Laboratory data

Experiments find that Ba2Ni3F10 has a monoclinic angle β of 112 °. Experiment gives Pb2Cu(PO4)(CrO4)(OH) (vauquelinite, P21/n setting) a monoclinic angle β of 94 °. Experiment gives CuCd3PS6 (monoclinic) a monoclinic angle β of 110 °. Experiments find that LiNdP4O12 (monoclinic) has a monoclinic angle β of 126 °. Experiment gives K2Sn2S5 (monoclinic) a monoclinic angle β of 108 °. Experiments find that (NH4)3CeF7(H2O) has a monoclinic angle β of 96 °. Experiments find that Ba6Sn7S20 (monoclinic) has a monoclinic angle β of 90 °. Experiment gives Cu2.5Ag9Pb41Sb36.5As7S112 (sardashtite) a monoclinic angle β of 90 °. Experiments find that Cu6Sn5 (NiAs-type, monoclinic C2/c) has a monoclinic angle β of 99 °. Experiment gives K3Dy(SO4)3 (powder, structure type 2, monoclinic) a monoclinic angle β of 111 °. Experiments find that Pb(Er0.5Nb0.5)O3 (pseudomonoclinic perovskite, pseudomonoclinic perovskite subcell of orthorhombic Bmm2) has a monoclinic angle β of 91 °. Experiments find that Tb3Fe27.0Cr2.0H2.8 (powder) has a monoclinic angle β of 97 °.